Measured properties

Experiment gives KAg(CN)2 a density of 2.4 g/cm³.
Experiment gives Er (298 K) a density of 9.1 g/cm³.